Laboratory data

Experiments find that Mo has a work function of 4.44 eV.
Experiments find that Cd (A3) has a work function of 4.1 eV.
Experiment gives W ((110) face) a work function of 5 eV.
Experiment gives Mn (W0 in W = W0 + alpha T, extrapolated to 0 K) a work function of 4 eV.
Experiment gives W a work function of 4.52 eV.
Experiment gives C (monolayer, graphene, pristine, approximate) a work function of 4.5 eV.
Experiments find that Pb has a work function of 3.83 eV.
Experiments find that W (polycrystal, effective value, pure W cathode in operating Hg discharge lamp, diffuse arc attachment, temperature estimated, 3000 K) has a work function of 4.52 eV.